Experiments find that Y2O3 (film, approximate) has a static permittivity of 20.
Experiment gives Ca2B6O11(H2O)5 (colemanite, eps11 component, at 1 kHz, along a, 293 K) a static permittivity of 20.
Experiment gives Bi0.3Pb0.7Sc0.3Ti0.6Mn0.0333Nb0.0667O3 (approximate, 298 K) a static permittivity of 600.
Experiments find that Sr0.6Ba0.4Nb2O6 (along c) has a static permittivity of 900.
Experiments find that MgF2 (tetragonal, at 10 kHz, in the basal plane, 298 K) has a static permittivity of 5.45.
Experiments find that KCl (300 K) has a static permittivity of 4.853.
Experiments find that Pb0.6Ba0.4Nb2O6 (ceramic) has a static permittivity of 1250.
Experiment gives Pb0.79La0.21Ti0.9475O3 (film, epitaxial sputtered film, nominal composition, 298 K) a static permittivity of 1300.
Experiments find that SnO2 (P42/mnm, rutile, along c) has a static permittivity of 9.6.
Experiments find that LiNbO3 (unclamped, in the basal plane) has a static permittivity of 85.
Experiment gives MgO (Fm-3m, rock salt, at 1 MHz) a static permittivity of 9.65.
Experiments find that Pb0.98Ca0.02ZrO3 (ceramic, orthorhombic perovskite, approximate value) has a static permittivity of 99.
Experiments find that Ba0.7Sr0.3TiO3 (ceramic, tetragonal, sol-gel nanocrystalline ceramic, 298 K) has a static permittivity of 1553.
Experiment gives Sr6Ce2Ti9O28 (ceramic, at microwave frequency) a static permittivity of 150.
Experiment gives AgBr a static permittivity of 12.45.
Experiments find that Al2O3 (ceramic, 99% alumina, high frequency, 298 K) has a static permittivity of 9.9.
Experiment gives NiWO4 (P2/c, ceramic, wolframite, at microwave frequency) a static permittivity of 13.3.
Experiments find that Ba0.4Sr0.6TiO3 (ceramic, at microwave frequency) has a static permittivity of 672.
Experiments find that Nb2O5 (film, 298 K) has a static permittivity of 40.
Experiment gives MgAl2O4 (Fd-3m, ceramic, spinel, at microwave frequencies, transparent, spark plasma sintered at 1325 C) a static permittivity of 8.4.
Experiments find that Pb0.6Ca0.4Zr0.6Fe0.2Nb0.2O3 (ceramic, at 3.02 GHz) has a static permittivity of 140.7.
Experiment gives ZnO (wurtzite) a static permittivity of 8.5.
Experiments find that La9Mg0.5Ti8.5O31 (ceramic, at 8.4 GHz) has a static permittivity of 42.
Experiment gives PrGaO3 (orthorhombic, 298 K) a static permittivity of 24.